According to lab measurements, Fe (unpurified iron) has a resistivity of 10 μΩ cm. According to lab measurements, Ce (273 K) has a resistivity of 72.7 μΩ cm. According to lab measurements, Fe (commercial purity, ingot iron, 298 K) has a resistivity of 9.7 μΩ cm. In the laboratory, Fe (printed as conductivity, 293 K) shows a resistivity of 9.71 μΩ cm. In the laboratory, Ti (298 K) shows a resistivity of 43.1 μΩ cm. According to lab measurements, Ni (573 K) has a resistivity of 20 μΩ cm. According to lab measurements, Cu (conductivity, at zero frequency, 298 K) has a resistivity of 1.72 μΩ cm. According to lab measurements, Ta0.489W0.511 (300 K) has a resistivity of 19.2 μΩ cm. According to lab measurements, Zr (polycrystal, commercially pure, 99.2% Zr+Hf, up to 4.5 wt% Hf) has a resistivity of 39.7 μΩ cm. In the laboratory, La (273 K) shows a resistivity of 65 μΩ cm. In the laboratory, Pt (Fm-3m, fcc) shows a resistivity of 11 μΩ cm. In the laboratory, Cr7C3 (298 K) shows a resistivity of 108.9 μΩ cm. According to lab measurements, Be (773 K) has a resistivity of 21.8 μΩ cm. In the laboratory, Ni (bulk metal) shows a resistivity of 7.3 μΩ cm. According to lab measurements, Bi (298 K) has a resistivity of 116 μΩ cm. According to lab measurements, Cu (polycrystal, standard annealed copper wire, 293 K) has a resistivity of 1.7241 μΩ cm. According to lab measurements, Al (Fm-3m, fcc, 293 K) has a resistivity of 2.6548 μΩ cm. According to lab measurements, Hg (α, rhombohedral, in the basal plane, 227.6 K) has a resistivity of 23.5 μΩ cm. According to lab measurements, Zn (electrical conductivity, 100 K) has a resistivity of 1.61 μΩ cm. According to lab measurements, Au (cubic, 293 K) has a resistivity of 2.21 μΩ cm. In the laboratory, W (ideal resistivity, 250 K) shows a resistivity of 4.33 μΩ cm. According to lab measurements, Fe0.751Al0.249 (13.8 wt% Al) has a resistivity of 90 μΩ cm. According to lab measurements, Ca (273 K) has a resistivity of 3.6 μΩ cm. According to lab measurements, Fe (ideal resistivity, 150 K) has a resistivity of 3.14 μΩ cm.